Measured properties

Ni by measurement -> heat of fusion 17.1 kJ/mol
FeF2 (tetragonal) by measurement -> heat of fusion 51.88 kJ/mol